[experimental] GaAs (acceptor, on As site, for Si): defect level above the valence band = 0.035 eV
[experimental] Sn (α, acceptor, for Mg): defect level above the valence band = 0.001 eV
[experimental] GaN (acceptor, deepest of four Zn levels, for Zn): defect level above the valence band = 1.42 eV
[experimental] Si (labelled A (hole trap), implanted impurity, for Co): defect level above the valence band = 0.34 eV
[experimental] Si (donor, for Cu): defect level above the valence band = 0.24 eV
[experimental] Si (ion-implanted impurity, for Hg): defect level above the valence band = 0.39 eV
[experimental] Si (for Ag): defect level above the valence band = 0.34 eV
[experimental] Si (metastable defect, for interstitial Fe-substitutional In pair): defect level above the valence band = 0.27 eV
[experimental] GaN (film, hole trap, attributed to C on N site acceptor, MOCVD, for C): defect level above the valence band = 0.86 eV
[experimental] ZnO (acceptor, activation energy, for As): defect level above the valence band = 0.18 eV
[experimental] GaAs (F-43m, zincblende, acceptor, for Li): defect level above the valence band = 0.51 eV
[experimental] FeSi2 (ceramic, low-temperature semiconducting phase, acceptor, Fe0.95Mn0.05Si2, low purity, for Mn, 200 to 500 K): defect level above the valence band = 0.123 eV
[experimental] SiC (P63mc, 6H, acceptor, optical ionisation energy, for Ga): defect level above the valence band = 0.35 eV
[experimental] GaAs (acceptor, for Cu): defect level above the valence band = 0.145 eV
[experimental] Si (interstitial, hole trap, for V): defect level above the valence band = 0.42 eV
[experimental] GaAs (double donor, 0/+ if isolated antisite, mid-gap level, for As antisite (EL2)): defect level above the valence band = 0.76 eV
[experimental] Si (donor, substitutional Au, interstitial Cr, for Au-Cr pair): defect level above the valence band = 0.35 eV
[experimental] Si (acceptor, for Cd): defect level above the valence band = 0.55 eV
[experimental] GaP (acceptor, on P site, for Si): defect level above the valence band = 0.203 eV
[experimental] Ge (double acceptor, (2-/-), substitutional, for Zn): defect level above the valence band = 0.1 eV
[experimental] Si (double acceptor, 0/- transition, Si site, for Zn): defect level above the valence band = 0.33 eV
[experimental] SiC (P63mc, 6H, acceptor, thermal ionisation energy, one of two values, for Sc): defect level above the valence band = 0.24 eV
[experimental] SiC (film, 6H, shallow boron acceptor level, epitaxial layers, for B): defect level above the valence band = 0.39 eV
[experimental] GaN (P63mc, wurtzite, acceptor, Ga site, for Li): defect level above the valence band = 0.75 eV
[experimental] GaAs (acceptor, substitutional, for Mn): defect level above the valence band = 0.098 eV
[experimental] Ge (substitutional, acceptor 0/-, Arrhenius activation energy, p-type high-purity, for Cu): defect level above the valence band = 0.037 eV
[experimental] GaAs (deeper Si-related acceptor, LPE material, approximate, for Si): defect level above the valence band = 0.1 eV
[experimental] GaAs (single acceptor (0/-), for Mn): defect level above the valence band = 0.1 eV
[experimental] AlN (film, acceptor, for Mg): defect level above the valence band = 0.51 eV
[experimental] Si (donor, pair axis along <111>, for Fe-Al pair): defect level above the valence band = 0.2 eV
[experimental] GaAs (double donor, upper of its two levels, for As antisite (As_Ga)): defect level above the valence band = 0.75 eV
[experimental] GaAs (level related to a pair of copper atoms, for Cu pair): defect level above the valence band = 0.24 eV